{"formula": "NH4HSO4", "source": "measured", "heat capacity [J/(mol K)]": 143}
{"formula": "Ga (I)", "source": "measured", "heat capacity [J/(mol K)]": 25.9}
{"formula": "FeO1.056 (298 K)", "source": "measured", "heat capacity [J/(mol K)]": 50.83}
{"formula": "Cr (bulk, 300 K)", "source": "measured", "heat capacity [J/(mol K)]": 23.3}
{"formula": "KF (298 K)", "source": "measured", "heat capacity [J/(mol K)]": 49.1}
{"formula": "Be (fiber, 298 K)", "source": "measured", "heat capacity [J/(mol K)]": 17.1}
{"formula": "Sm (298 K)", "source": "measured", "heat capacity [J/(mol K)]": 29.54}
{"formula": "PbS (galena, 273 K)", "source": "measured", "heat capacity [J/(mol K)]": 49.6}
{"formula": "CaSiO3 (wollastonite, 298 K)", "source": "measured", "heat capacity [J/(mol K)]": 85.27}
{"formula": "UB4 (298 K)", "source": "measured", "heat capacity [J/(mol K)]": 78.91}
{"formula": "Mg (P63/mmc, hcp, 298 K)", "source": "measured", "heat capacity [J/(mol K)]": 25.4}
{"formula": "Al2SiO5 (andalusite)", "source": "measured", "heat capacity [J/(mol K)]": 115}